Measured properties

compound	formation enthalpy (experimental) [kJ/mol]
AgF (Fm-3m, rock salt (B1), 298.15 K)	-204.6
Na2B4O7 (298 K)	-3291.1